Values from experiment

TlCl was studied experimentally, and its zone-centre TO phonon equals 64 cm⁻¹.
GaN (P63mc, film, wurtzite, A1, 2 um film on sapphire, 298 K) was studied experimentally, and its zone-centre TO phonon equals 533 cm⁻¹.
GaN (F-43m, zincblende) was studied experimentally, and its zone-centre TO phonon equals 554 cm⁻¹.
As measured, GaN (P63mc, film, wurtzite, A1, approximate) is found to have a zone-centre TO phonon of 530 cm⁻¹.
CsI (Pm-3m, CsCl structure, 298 K) was studied experimentally, and its zone-centre TO phonon equals 64 cm⁻¹.
As measured, CdS (F-43m, zincblende) is found to have a zone-centre TO phonon of 242 cm⁻¹.
AlN (wurtzite, E1 (E perpendicular to c)) was studied experimentally, and its zone-centre TO phonon equals 672 cm⁻¹.
ZnO (film, E1) was studied experimentally, and its zone-centre TO phonon equals 415 cm⁻¹.
Ca0.60Sr0.40F2 (Fm-3m, fluorite) was studied experimentally, and its zone-centre TO phonon equals 241 cm⁻¹.
C (Fd-3m, diamond, triply degenerate optic mode) was studied experimentally, and its zone-centre TO phonon equals 1330 cm⁻¹.
GaN (P63mc, film, wurtzite, E1) was studied experimentally, and its zone-centre TO phonon equals 563 cm⁻¹.
RbF (table mostly at 300 K) was studied experimentally, and its zone-centre TO phonon equals 154 cm⁻¹.
ZnSe (F-43m, zincblende, 300 K) was studied experimentally, and its zone-centre TO phonon equals 210 cm⁻¹.
PbS (Fm-3m, NaCl type) was studied experimentally, and its zone-centre TO phonon equals 71 cm⁻¹.
GaP0.977N0.023 (film, GaN-like mode, tensile strained on GaP, 298 K) was studied experimentally, and its zone-centre TO phonon equals 495 cm⁻¹.
As measured, ZnS (ZnS structure) is found to have a zone-centre TO phonon of 274 cm⁻¹.
As measured, NaI (Fm-3m, film, NaCl structure, 200 K) is found to have a zone-centre TO phonon of 118 cm⁻¹.
As measured, BaF2 (Fm-3m, fluorite) is found to have a zone-centre TO phonon of 183 cm⁻¹.
As measured, Ga0.514In0.486P (film, InP-like mode, disordered alloy, 298 K) is found to have a zone-centre TO phonon of 328 cm⁻¹.
As measured, SiC (F-43m, zincblende) is found to have a zone-centre TO phonon of 795 cm⁻¹.
As measured, AlN (P63mc, wurtzite, A1) is found to have a zone-centre TO phonon of 614 cm⁻¹.
InSb (F-43m, zincblende, 4 K) was studied experimentally, and its zone-centre TO phonon equals 185 cm⁻¹.